When RbFeCl3 (3-d ordering of ferromagnetic chains) is measured, the Néel temperature is 2.55 K.

When BiFeO3 (R3c, rhombohedrally distorted perovskite, G-type, cycloidal modulation) is measured, the Néel temperature is 643 K.

Researchers measured Fe0.34W0.66O1.98F1.02 (powder, annealed 45 h at 600 C, disordered) and found that its Néel temperature is 80 K.

Researchers measured Fe0.7Mn0.3 and found that its Néel temperature is 424 K.

Researchers measured CaFe3Si2O8(OH) (ilvaite, A-site chains; B sites fully ordered only below 36 K) and found that its Néel temperature is 116 K.

Researchers measured USb (Fm-3m, NaCl type) and found that its Néel temperature is 230 K.

Researchers measured DyFeO3 (perovskite, second, low-temperature transition (Dy ordering)) and found that its Néel temperature is 3.5 K.

Researchers measured YBa2Cu3O6.35 and found that its Néel temperature is 390 K.

Researchers measured SmBa2Cu3O7 (Sm sublattice, superconducting sample with Tc about 92 K, slightly oxygen-deficient) and found that its Néel temperature is 0.61 K.

When GdCu4Ag (F-43m, polycrystal, AuBe5 type) is measured, the Néel temperature is 9 K.

Researchers measured V3O5 and found that its Néel temperature is 75 K.

Researchers measured Ho (extrapolated to 1 bar from high-pressure data) and found that its Néel temperature is 133 K.